Measured properties

[experimental] HgCl2 (polycrystal, pressed at 8,000 atm, 83 K): thermal conductivity = 1.7 W/(m K)
[experimental] CaF2 (crystal 1 of 2, 421 K): thermal conductivity = 5.9 W/(m K)
[experimental] CrN (Fm-3m, B1): thermal conductivity = 11.7 W/(m K)
[experimental] Zr0.913Y0.087O1.957: thermal conductivity = 2.3 W/(m K)